Values from experiment

Experiments find that B10H14 has a density of 0.948 g/cm³.

Experiment gives GaP (F-43m, zincblende, 300 K) a density of 4.13 g/cm³.

Experiment gives W a density of 19.094 g/cm³.

Experiment gives Co (Fm-3m, fcc (A1), 293 K) a density of 8.65 g/cm³.

Experiments find that SrHgSnSe4 (orthorhombic, calculated from X-ray cell) has a density of 5.928 g/cm³.

Experiments find that Zn3(AsO4)2(H2O)2 (warikahnite) has a density of 4.24 g/cm³.

Experiment gives Cu (initial density of shock-compression samples) a density of 8.93 g/cm³.

Experiments find that FeSiO3 (P21/c, clinoferrosilite, calculated from unit cell) has a density of 4.068 g/cm³.